InSb (film, n-type, S-implanted, annealed 460 C 16 min, residual implant damage, on GaAs, Hall, 77 K) | experimental | electron mobility 4200 cm²/(V s)
InSb (1e+17 carriers per cm³, n-type, Hall, 298 K) | experimental | electron mobility 50000 cm²/(V s)
Si (impurity concentration 1e18 cm-3, 300 K) | experimental | electron mobility 320 cm²/(V s)
InAs (film, heavily Si-doped thin film on metamorphic buffer, sheet density 1.60e13 cm-2, Hall, 295 K) | experimental | electron mobility 6440 cm²/(V s)
Cu (bulk metal, Hall, 298 K) | experimental | electron mobility 34.8 cm²/(V s)
In2O3 (film, 8.1e+20 carriers per cm³, doped with 5 wt% SnO2, degenerate n-type, 300 nm film) | experimental | electron mobility 37 cm²/(V s)
GaN (film, 4e+16 carriers per cm³, n-type, grown with GaN buffer layer on sapphire, Hall, 300 K) | experimental | electron mobility 600 cm²/(V s)
BaSnO3 (film, 1.6e+21 carriers per cm³, perovskite, Sb-doped) | experimental | electron mobility 1.75 cm²/(V s)
GaAs (F-43m, zincblende, lattice mobility, 300 K) | experimental | electron mobility 8600 cm²/(V s)
Sn (grey tin, 300 K) | experimental | electron mobility 1400 cm²/(V s)
AlSb (approximate, 300 K) | experimental | electron mobility 200 cm²/(V s)
Ag (Hall) | experimental | electron mobility 55 cm²/(V s)